compound	refractive index (measured)
CdTe (polycrystal, infrared, near transmission peak)	2.7
SiO2 (amorphous, at 3370 nm, vitreous silica, type III silica, 744 K)	1.415
Al(OH)3 (at 589 nm, gibbsite, middle principal value)	1.568
AgGaSe2 (I-42d, at 2000 nm, along c)	2.6071
Al2SiO5 (at 589 nm, andalusite, natural gem, greatest principal value)	1.643
Zn4Si2O7(OH)2(H2O) (at 589 nm, calamine, least principal value)	1.614
Mn2P2O7 (C2/m, at 589 nm, least principal value)	1.695
KH2PO4 (at 500 nm, 298 K)	1.5
Mg3Al2(SiO4)3 (Ia-3d, at 589 nm, garnet, pure synthetic end member)	1.714
BaSO4 (at 589 nm, barite, least principal value)	1.636
La(BrO3)3(H2O)9 (at 589 nm, least principal value)	1.544
BaSi2O5 (Pnma, at 589 nm, sanbornite (β), middle principal value)	1.616
MnSiO3 (at 589 nm, rhodonite, middle principal value)	1.737
CsBr (at 26600 nm, 300 K)	1.6229
Fe2O3 (trigonal, 293 K)	3.042
PbFe2(AsO4)2(OH)2 (at 589 nm, carminite, natural mineral, Mapimi, middle principal value)	2.07